Experiments find that S6N4(FeCl4)2 has a unit cell of a = 12.09 Å, b = 11.745 Å, c = 13.918 Å.

Experiments find that Rb0.3Nb0.3W0.7O3 (hexagonal tungsten bronze superstructure) has a unit cell of a = 21.96 Å, b = 12.66 Å, c = 3.889 Å.

Experiments find that S (beta, monoclinic, 376 K) has a unit cell of a = 10.92 Å, b = 10.98 Å, c = 11.04 Å.

Experiment gives Cu2As2O7(H2O)3 (triclinic) a unit cell of a = 6.395 Å, b = 8.11 Å, c = 15.73 Å.

Experiments find that Pr2LiGe6 (powder, La2AlGe6 type, mS36) has a unit cell of a = 8.24 Å, b = 8.64 Å, c = 10.661 Å.

Experiments find that PrRu4P12 (Im-3, filled skutterudite) has a unit cell of a = 8.052 Å.

Experiment gives MnI2 (hexagonal) a unit cell of a = 4.146 Å.

Experiment gives Cu3AsSe4 (I-42d) a unit cell of a = 5.57 Å.

Experiments find that Na2Ca(PO4)F (nacaphite) has a unit cell of b = 24.443 Å, c = 7.102 Å.

Experiments find that NbS2Br2 (triclinic) has a unit cell of a = 6.589 Å, b = 7.254 Å, c = 6.528 Å.

Experiments find that TbNi2B2 (298 K) has a unit cell of a = 8.389 Å, b = 5.245 Å, c = 6.89 Å.

Experiment gives CrSi2 (P6222, C40) a unit cell of a = 4.45 Å.

Experiments find that Fe2Zr (Fd-3m, C15, 298 K) has a unit cell of a = 7.073 Å.

Experiment gives FeNb4Se8 (P63/mmc, powder, Co1/4NbSe2 type) a unit cell of c = 12.623 Å.

Experiment gives Na0.5Pb1.75GeSe4 (cubic, 173 K) a unit cell of a = 14.662 Å.

Experiments find that Bi3GaSb2O11 (cubic) has a unit cell of a = 9.491 Å.